Experimental results

- SbCl3: standard entropy (experimental) 187.03 J/(mol K)
- CaSO4 (298 K): standard entropy (experimental) 106 J/(mol K)
- Fe2O3 (R-3c, haematite, 298.15 K): standard entropy (experimental) 87.4 J/(mol K)
- CoO (298.15 K): standard entropy (experimental) 52.97 J/(mol K)
- NaAlO2 (298 K): standard entropy (experimental) 70.4 J/(mol K)
- AuF3 (298 K): standard entropy (experimental) 114.2 J/(mol K)
- TiH2 (298 K): standard entropy (experimental) 29.71 J/(mol K)
- Gd (P63/mmc, hcp, 298 K): standard entropy (experimental) 68.1 J/(mol K)
- SbBr3 (orthorhombic, 298 K): standard entropy (experimental) 210 J/(mol K)
- Zn (hcp, 298 K): standard entropy (experimental) 41.63 J/(mol K)
- ZrO2 (P21/c, baddeleyite): standard entropy (experimental) 50.4 J/(mol K)
- NaClO4 (rhombic, 298 K): standard entropy (experimental) 142 J/(mol K)